Q: What density has been measured for CaVO3 (perovskite type)?
A: 4.291 g/cm³.

Q: What density has been measured for Sr3GeSb2Se8 (orthorhombic, from X-ray cell)?
A: 5.158 g/cm³.

Task: give the experimental result for KCl (sylvite, 298 K).
Answer: density 1.987 g/cm³

Task: give the experimental result for PbS (Fm-3m, galena, specific gravity of mineral).
Answer: density 7.58 g/cm³

Task: give the experimental result for Pb6(AsO4)(B(AsO4)4).
Answer: density 6.476 g/cm³

Q: What density has been measured for TiSi (Pnma, yeite, FeB type, calculated from EBSD cell and empirical formula)?
A: 4.24 g/cm³.

Task: give the experimental result for WSCl4 (P-1, X-ray density).
Answer: density 3.76 g/cm³

Q: What density has been measured for Cs2LiYCl6?
A: 3.31 g/cm³.

Task: give the experimental result for Na0.3CrS2(H2O) (schöllhornite, calculated from X-ray cell).
Answer: density 2.74 g/cm³

Task: give the experimental result for CaAl2(Si2O7)(OH)2(H2O) (lawsonite).
Answer: density 3.09 g/cm³

Q: What density has been measured for Ca3Fe2(SiO4)3 (andradite garnet, natural mineral, given as specific gravity)?
A: 3.75 g/cm³.

Task: give the experimental result for Pb3(CO3)2(OH)2 (powder, white lead pigment, specific gravity).
Answer: density 6.8 g/cm³

Q: What density has been measured for Cr(OH)3?
A: 2.9 g/cm³.

Q: What density has been measured for CaCl2(H2O)6 (hexagonal, 298 K)?
A: 1.71 g/cm³.

Q: What density has been measured for Fe2(SO4)3(H2O)9 (R-3, paracoquimbite)?
A: 2.11 g/cm³.

Q: What density has been measured for Sn (β tetragonal)?
A: 7.3 g/cm³.

Q: What density has been measured for FeAsS (P21/c, arsenopyrite, X-ray density)?
A: 6.18 g/cm³.

Q: What density has been measured for Fe0.990Si0.010?
A: 7.83 g/cm³.

Task: give the experimental result for Ba4GeSb2Se11 (orthorhombic, calculated from X-ray cell).
Answer: density 5.404 g/cm³

Q: What density has been measured for Pt0.928Os0.072?
A: 21.7 g/cm³.

Task: give the experimental result for ZrC0.98 (NaCl type).
Answer: density 6.572 g/cm³

Task: give the experimental result for Mo3B2 (X-ray density from lattice constants).
Answer: density 9.08 g/cm³

Q: What density has been measured for KIO3?
A: 3.979 g/cm³.

Q: What density has been measured for RbGd2Cl7 (Ce-doped)?
A: 3.7 g/cm³.